| Compound | Band gap (eV) |
|---|---|
| baria | 4.0 |
| BaCsFe4As4 | 0 |